Rh (effective work function) by measurement -> work function 4.58 eV
Ir (polycrystal, flagged as not well substantiated) by measurement -> work function 5.27 eV
ZnO ((10-10) face, in UHV) by measurement -> work function 4.6 eV
Al by measurement -> work function 4.26 eV
Th by measurement -> work function 3.55 eV
Zr (thermal work function) by measurement -> work function 4.12 eV
K ((110) face) by measurement -> work function 2.39 eV
Mo ((111) face, bcc, clean surface, relative to the tip's average work function) by measurement -> work function 4.2 eV
Ni by measurement -> work function 4.72 eV
C (polycrystal, from Richardson plot) by measurement -> work function 4.5 eV
Y by measurement -> work function 3.1 eV
Re (before oxidation or carburisation) by measurement -> work function 5.4 eV
WN (film, metal gate) by measurement -> work function 4.6 eV
Au ((111) face, clean surface) by measurement -> work function 5.37 eV
Si (undoped, 300 K) by measurement -> work function 4.8 eV
ZrC (polycrystal, effective work function for A = 120 A/cm2/K2, vacuum hot-pressed, 1800 K) by measurement -> work function 4.39 eV
Cu (fcc) by measurement -> work function 4.4 eV
Fe ((111) face) by measurement -> work function 4.3 eV
LaB6 (thermionic cathode) by measurement -> work function 2.7 eV
Ag (Fm-3m, fcc (A1)) by measurement -> work function 4.5 eV
CsPbBr3 (film) by measurement -> work function 4.4 eV
C (Richardson plot value, not corrected for temperature dependence, 1300 to 2200 K) by measurement -> work function 4.38 eV
ThO2 (Richardson plot value with fitted A, 2000 K) by measurement -> work function 3.69 eV
TiO2 (2000 K) by measurement -> work function 3.7 eV